formula, source, unit cell
BaMg2LiAl3(Si2O6)2(OH)8 (balipholite), experimental, "a = 13.6 Å, b = 20.24 Å, c = 5.16 Å"
Ta2P (Ta2P type), experimental, "a = 14.42 Å, b = 11.547 Å, c = 3.4 Å"
CoCl2(H2O)6, experimental, "a = 10.38 Å, b = 7.048 Å, c = 6.626 Å"
"Li1.333Mn0.667O2 (R-3m, powder, layered alpha-NaFeO2 type, average hexagonal subcell of monoclinic Li2MnO3)", experimental, "a = 2.844 Å, c = 14.268 Å"
"Li2NbF6 (P-31m, powder, Li2ZrF6 type)", experimental, "a = 4.963 Å, c = 4.617 Å"
"Hg (R-3m, α, hexagonal axes)", experimental, "a = 3.465 Å, c = 6.677 Å"
"Ti (Im-3m, β, bcc, above 880 C)", experimental, a = 3.32 Å
"AgPb3MnSb5S12 (uchucchacuaite, monoclinic, first sample)", experimental, "a = 19.364 Å, b = 12.729 Å, c = 8.757 Å"